composition & method & bond length [Å] \\
\hline
Kr (Fm-3m, fcc, extrapolated to 0 K and zero pressure, for Kr-Kr) & experiment & 4.01 \\
Rb2Pt(CN)4Cl0.3(H2O)3 (one of two inequivalent chain spacings, for Pt-Pt) & experiment & 2.92 \\